C ((0001) face, graphite, basal plane, approximate) | measured | surface energy 0.11 J/m²
Si (Fd-3m, (111) face, diamond, given as cleavage energy) | measured | surface energy 1.15 J/m²